Reported measurements

| compound | core-level binding energy [eV], measured |
|---|---|
| Zn (2p3/2, relative to vacuum level (work function added), for Zn) | 1026.3 |
| Rb (Im-3m, (110) face, bcc, 4p, bulk component, for Rb) | 14.94 |
| NaNO2 (N 1s, for N) | 403.3 |
| NdBa0.5Sr0.5Co1.8Cu0.2O5 (P4/mmm, tetragonal double perovskite, 2p1/2, Cu+ component, oxygen content 5+delta, for Cu) | 952.8 |